Experiment gives Si3N4 (Si 2p, for Si) a core-level binding energy of 101.9 eV.

Experiment gives Re (film, 4f7/2, fitted component at as-deposited Cu(Re)/SiO2 interface, for Re) a core-level binding energy of 40.1 eV.

Experiments find that Cr2O3 (film, 1s; oxide in chromium carbide film after sputtering, for O) has a core-level binding energy of 530.6 eV.

Experiments find that In2O3 (film, In 3d5/2, surface oxide on InSb, C 1s at 284.8 eV, for In) has a core-level binding energy of 444.7 eV.

Experiments find that Ra (4p3/2, for Ra) has a core-level binding energy of 879 eV.

Experiments find that CuO (film, 2p3/2, approximate, trace carbon impurity, for Cu) has a core-level binding energy of 933.4 eV.

Experiments find that Nb (4s, for Nb) has a core-level binding energy of 58 eV.

Experiments find that TiO2 (2p1/2, for Ti) has a core-level binding energy of 464 eV.

Experiment gives CuS (2p3/2, higher-energy of two Cu components, for Cu) a core-level binding energy of 932.45 eV.

Experiment gives La0.5Sr0.5Fe0.8Cr0.2O3 (ceramic, O 1s, bulk oxide component from curve fit, oxygen-deficient (3-delta), for O) a core-level binding energy of 528.5 eV.

Experiments find that SbI3 (3d5/2, for Sb) has a core-level binding energy of 530.6 eV.

Experiments find that Mo0.95Re0.05S2 (2p3/2, S unconnected to any Re atom, for S) has a core-level binding energy of 162.5 eV.

Experiments find that Bi2O3 (α, Bi 4f, for Bi) has a core-level binding energy of 159.57 eV.

Experiment gives SiO2 (O 1s, quartz substrate under CuCl film, for O) a core-level binding energy of 533.3 eV.

Experiment gives GaAs (3d, for As) a core-level binding energy of 41 eV.

Experiment gives NaNO3 (N 1s, for N) a core-level binding energy of 407.3 eV.